## LuPO4 (I41/amd, zircon, average over axes, 298 to 1273 K)
Experimental results
linear thermal expansion coefficient: 6.44 10⁻⁶/K

## MoSi2 (ceramic, mean up to the upper temperature)
Experimental results
linear thermal expansion coefficient: 9 10⁻⁶/K

## Pb (fcc, 293 to 373 K)
Experimental results
linear thermal expansion coefficient: 29.1 10⁻⁶/K

## Rh (1100 K)
Experimental results
linear thermal expansion coefficient: 12.4 10⁻⁶/K

## U0.80Pu0.20O2 (same for Pu fraction 0.10-0.30, 1000 K)
Experimental results
linear thermal expansion coefficient: 10.5 10⁻⁶/K

## Ba0.6Sr0.4Co0.8Fe0.2O3 (oxygen-deficient (O3-delta), may include chemical expansion, 323 to 1273 K)
Experimental results
linear thermal expansion coefficient: 20.1 10⁻⁶/K

## AlN (ceramic, hot-pressed, 2% porosity)
Experimental results
linear thermal expansion coefficient: 5.6 10⁻⁶/K

## Be2C (Fm-3m, antifluorite, 298 to 1073 K)
Experimental results
linear thermal expansion coefficient: 10.4 10⁻⁶/K